## Co(ReO4)2 (P-3m1, trigonal)
Measured results
unit cell: a = 5.73 Å, c = 6.12 Å

## K2OsF6 (powder, hexagonal)
Measured results
unit cell: a = 5.8 Å, c = 4.62 Å

## Fe2Gd2C3 (hexagonal)
Measured results
unit cell: a = 8.39 Å, c = 10.26 Å

## La13Hg58 (Pu13Zn58 type, hexagonal)
Measured results
unit cell: a = 15.67 Å, c = 15.48 Å